Experimental results

## BaTiO3 (tetragonal)
Experimental results
elastic constant C44: 54.9 GPa